Values from experiment

Fe (dilute, below 1800 K, for N) by measurement -> diffusion prefactor D0 0.0031 cm²/s